SiO2 (α-quartz, left-handed) by measurement -> piezoelectric coefficient d11 2.3 pC/N
SiO2 (quartz, magnitude; sign depends on handedness) by measurement -> piezoelectric coefficient d11 2.31 pC/N